Table 5. Band gap of some solids
Material	Eg (eV)
YSi2	0
Ag2ZnSiS4	3.28